Reported measurements

By experiment, one obtains for GaN (with Au) a Schottky barrier for electrons of 1.15 eV.